Laboratory data

- Al (from measured elastic properties): transverse speed of sound (measured) 3080 m/s
- Au: transverse speed of sound (measured) 1190 m/s
- Nb (Im-3m, bcc): transverse speed of sound (measured) 2100 m/s
- C (Fd-3m, diamond, along [100]): transverse speed of sound (measured) 12800 m/s
- Cr (Im-3m, polycrystal, bcc): transverse speed of sound (measured) 3999 m/s
- TeO2 (P41212, paratellurite, polarized [1-10]; from elastic constants, along [110]): transverse speed of sound (measured) 616 m/s
- Au: transverse speed of sound (measured) 1220 m/s
- Cu (polycrystal): transverse speed of sound (measured) 2286 m/s